The band gap of Pt0.5Ni0.5 is 0 eV, as it is metallic. What is the band gap of BaPtSi₃? It has none, as it is a metal.